Experimental results

Researchers measured YbCl3 (after dehydration of hexahydrate) and found that its melting point is 865 °C.

Researchers measured RhF6 (approximate, sample thermally unstable) and found that its melting point is 70 °C.

When CaAl2Si2 (congruent, approximate) is measured, the melting point is 940 °C.

When Y3Al5O12 (garnet, Er-doped) is measured, the melting point is 1960 °C.

Researchers measured HF (solid) and found that its melting point is -83 °C.

Researchers measured Ag2FePbSe4 (orthorhombic, congruent) and found that its melting point is 562 °C.

When KSc3(SO4)5 (α, incongruent) is measured, the melting point is 890 °C.

Researchers measured FeCl2 and found that its melting point is 670 °C.

Researchers measured Na3VCl6 and found that its melting point is 555 °C.

Researchers measured AgInSnSe4 (tetragonal, incongruent) and found that its melting point is 587 °C.

When Dy (Im-3m, bcc) is measured, the melting point is 1410 °C.

When VN is measured, the melting point is 2030 °C.

When Y2O3 (cubic) is measured, the melting point is 2420 °C.

Researchers measured WC (hexagonal) and found that its melting point is 2780 °C.

Researchers measured BeO (crystal melting point) and found that its melting point is 2570 °C.

Researchers measured Pd3B (congruent) and found that its melting point is 1120 °C.

When HgSe (congruent) is measured, the melting point is 799 °C.

When KAlSi3O8 (potassium feldspar, incongruent, forms leucite and melt) is measured, the melting point is 1150 °C.

Researchers measured Ca9CeF21 and found that its melting point is 1370 °C.

When NaI (Tl-activated) is measured, the melting point is 651 °C.

When DyI3 is measured, the melting point is 983 °C.

When MoOCl3 (monoclinic) is measured, the melting point is 310 °C.

When Co2P (Pnma, C23 type) is measured, the melting point is 1390 °C.

When Au is measured, the melting point is 1060 °C.

Researchers measured CdIn2Te4 (tetragonal, incongruent) and found that its melting point is 785 °C.

When Ge is measured, the melting point is 945 °C.

When Pu5Rh3 (incongruent (peritectic)) is measured, the melting point is 980 °C.

When NaPrF4 (incongruent) is measured, the melting point is 800 °C.

Researchers measured YBa2Cu3O7 (incongruent, approximate, oxygen-deficient O7-x) and found that its melting point is 1000 °C.

Researchers measured LaCl3 (in platinum crucible) and found that its melting point is 858 °C.

Researchers measured Na2SiO3(H2O)5 and found that its melting point is 72 °C.

When MoC is measured, the melting point is 2600 °C.